NaAlSi3O8 (low albite, x2 parallel to b, x1 perpendicular to b and c) by measurement -> elastic constant C15 -2.4 GPa